Experimental results

formula	resistivity (experimental) [μΩ cm]
Ru (cph, along c, 293.15 K)	5.73
Pt (99.99+% pure, 293 K)	10.6